Reported measurements

formula, source, extinction coefficient
"ZnS (film, at 515 nm, evaporated, absorption only)", experimental, 0.00027